| Compound | Band gap (eV) |
|---|---|
| chromium vanadate | 2.6 |
| La2NiO4 | 4.0 |
| sodium nitrite (NaNO2) | 3.14 |
| Sb5O7I | 3.3 |